Experimental results

By experiment, one obtains for Sc5Co4Si10 (tP38 (Sc5Co4Si10 type)) a superconducting temperature of 5 K.
Measurements on Nb3Al (Pm-3n, A15, high-Tc sample) yield a superconducting temperature of 19 K.
Measurements on Zr75Rh25 (amorphous, liquid-quenched) yield a superconducting temperature of 4.5 K.
By experiment, one obtains for Nb0.63Ir0.37 a superconducting temperature of 2.2 K.
Measurements on PPd2.3 (R-3, P3Pd7 type) yield a superconducting temperature of 1 K.
Measurements on Bi (amorphous, film, approximate) yield a superconducting temperature of 6 K.
By experiment, one obtains for IrOs3 a superconducting temperature of 0.3 K.
Measurements on ErRh4B4 (I41/acd, LuRu4B4 type, onset, carbon-doped sample) yield a superconducting temperature of 7.5 K.